Reported measurements

[measured] Pt (fcc, room temperature or 0-100 C mean): heat capacity = 26 J/(mol K)
[measured] Ag (300 K): heat capacity = 25 J/(mol K)
[measured] Ir (mean over 0 to 100 C, 273 to 373 K): heat capacity = 25 J/(mol K)
[measured] Na4V2O7 (298 K): heat capacity = 270 J/(mol K)